Values from experiment

When MnCl2 (for Mn, 300 K) is measured, the effective paramagnetic moment is 5.79 μB.
Researchers measured YCo4B (for Co) and found that its effective paramagnetic moment is 2.18 μB.
When MnF2 (P42/mnm, rutile, for Mn) is measured, the effective paramagnetic moment is 5.7 μB.
When K4Cr(CN)6 (for Cr) is measured, the effective paramagnetic moment is 3.3 μB.
Researchers measured UAuPt4 (F-43m, polycrystal, AuBe5 type, Curie-Weiss fit above 150 K, for U) and found that its effective paramagnetic moment is 3.2 μB.
Researchers measured Mn5SiB2 (I4/mcm, Cr5B3 type, for Mn) and found that its effective paramagnetic moment is 2.6 μB.
Researchers measured Rb2VF6 (average over temperature range, for V, 90 to 295 K) and found that its effective paramagnetic moment is 1.95 μB.
Researchers measured FeAs1.94Se0.06 (per Fe(III) ion, not per all Fe, for Fe) and found that its effective paramagnetic moment is 1.9 μB.
Researchers measured RuSr2Y1.5Ce0.5Cu2O10 (Ru-1222, for Ru) and found that its effective paramagnetic moment is 2.05 μB.
When Ba2PrBiO6 (polycrystal, Curie-Weiss fit above 200 K, 1 T, for Pr) is measured, the effective paramagnetic moment is 3.15 μB.
When Bi1.711Fe1.121Nb1.101O7 (Fd-3m, pyrochlore, Curie-Weiss behaviour above 150 K, for Fe) is measured, the effective paramagnetic moment is 4.91 μB.
Researchers measured FeCl3 (vacancy-ordered CdI2 type, for Fe) and found that its effective paramagnetic moment is 5.73 μB.
When MoCl4 (α, for Mo, 298 K) is measured, the effective paramagnetic moment is 0.85 μB.
Researchers measured DyNiSi (Pnma, TiNiSi type, for Dy) and found that its effective paramagnetic moment is 10.4 μB.
When FeGe2 (I4/mcm, δ, C16 (CuAl2 type), for Fe) is measured, the effective paramagnetic moment is 2.43 μB.
When U0.1Th0.9S (Fm-3m, rocksalt, for U) is measured, the effective paramagnetic moment is 3.6 μB.
Researchers measured Co (for Co) and found that its effective paramagnetic moment is 3.15 μB.
When Yb2Pd3Ge5 (Ibam, polycrystal, U2Co3Si5 type, at 6 T, nearly divalent Yb, possible Yb3+ impurity contribution, for Yb) is measured, the effective paramagnetic moment is 0.87 μB.
When CeCo4P9Ge3 (Im-3, filled skutterudite, for Ce) is measured, the effective paramagnetic moment is 2.16 μB.
Researchers measured Rb2CrBr4(H2O)2 (approximate, common value for the salt series, for Cr, 90 to 295 K) and found that its effective paramagnetic moment is 4.8 μB.
Researchers measured Fe0.48Rh0.52 (Pm-3m, polycrystal, CsCl type, average over all Fe and Rh atoms, above Curie point) and found that its effective paramagnetic moment is 3.2 μB.
Researchers measured TmFeO3 (Pnma, for Tm) and found that its effective paramagnetic moment is 7.3 μB.
When Tb0.4Dy0.6Al2 (average over both rare earths) is measured, the effective paramagnetic moment is 10.2 μB.
When Ho0.2Gd0.8Al2 (average over both rare earths) is measured, the effective paramagnetic moment is 8.45 μB.